Reported measurements

[measured] Na2SiO3 (hexagonal): unit cell = a = 6.08 Å
[measured] Ba3Cu2O4Cl2 (127 K): unit cell = a = 6.525 Å, b = 5.979 Å, c = 10.558 Å
[measured] CaSO4 (P31c, α-anhydrite (high-temperature form), high-temperature form, stable above about 1200 C): unit cell = a = 5.064 Å, c = 7.978 Å
[measured] YbPtSb (F-43m, half-Heusler MgAgAs type): unit cell = a = 6.47 Å